Experimental results

SnTe (8e+20 carriers per cm³, density-of-states) | measured | hole mass 0.5 m_e
P (black phosphorus, cyclotron mass, field perpendicular to bc plane, 1.3-3.2 meV) | measured | hole mass 0.146 m_e
Ge (Fd-3m, diamond, averaged, light holes) | measured | hole mass 0.043 m_e
PbSe (band curvature mass, longitudinal) | measured | hole mass 0.095 m_e
Ge (field along [111], light holes, 1.5 K) | measured | hole mass 0.043 m_e
InSb (averaged hole mass) | measured | hole mass 0.4 m_e
AgBr (L-point valence band maximum, transverse) | measured | hole mass 0.52 m_e
PbS (4 K) | measured | hole mass 0.09 m_e
PbTe (Fm-3m, NaCl structure, L-point valley, band-edge mass, transverse) | measured | hole mass 0.024 m_e
PbSe (Fm-3m, NaCl type, mass anisotropy 2, 4 K) | measured | hole mass 0.041 m_e
Si (split-off, 4.25 K) | measured | hole mass 0.29 m_e
PbSe (Fm-3m, rock-salt, transverse) | measured | hole mass 0.03 m_e